Laboratory data

composition, source, Curie temperature [K]
"Mn0.99V0.01CoGe (polycrystal, first-order magnetostructural FM/PM transition, approximate, at 0.1 T, with thermal hysteresis)", experimental, 322